For Ba₃SiSe₅, E_g = 2.58 eV.

It takes 9.4 eV to lift an electron across the energy gap of Al₂SiO₅.